Values from experiment

GaAs ((111) face, ion bombarded and annealed surface) was studied experimentally, and its ionisation energy equals 4.83 eV.